| composition | band gap [eV], experimental |
|---|---|
| GaAs (F-43m, zincblende) | 1.53 |
| GaAs (E0 transition, optical measurement, 298 K) | 1.43 |
| CdSe (P63mc, wurtzite, direct, 4 K) | 1.83 |
| Ga2O3 (C2/m, β, indirect, mean of Mg-doped and undoped substrates, unpolarized transmittance, 298 K) | 4.43 |
| PdS | 1.6 |
| SiC (P63mc, 4H, indirect; excitonic gap, free-exciton binding energy not added, photoluminescence, 2 to 4 K) | 3.27 |
| Ga0.39In0.61As (polycrystal, direct, n = 5e16 to 2.5e18 cm-3, photoconductivity, 100 K) | 0.73 |
| BaGa4Se7 | 2.64 |
| Bi2Se3 (bulk gap of topological insulator) | 0.3 |
| Ga0.32In0.68As (film, lattice-mismatched layer on InP with step-graded buffer, spectral response) | 0.58 |
| Cu3N (film) | 1.65 |
| Na2Ga2SiS6 (orthorhombic) | 3.93 |